Experimental results

La2Be2O5 by measurement -> static permittivity 25
SiO2 (quartz, at high radio frequency, in the basal plane) by measurement -> static permittivity 4.3
Sr2La4Ti5O18 (ceramic, microwave frequency) by measurement -> static permittivity 39
NaCl (cubic, at 200 kHz) by measurement -> static permittivity 5.6
SnO2 (at 10 kHz-10 GHz, in the basal plane, 298 K) by measurement -> static permittivity 14
ZnO (in the basal plane) by measurement -> static permittivity 7.7
AlAs by measurement -> static permittivity 9.7
ZnS (P63mc, wurtzite, in the basal plane, 300 K) by measurement -> static permittivity 9.6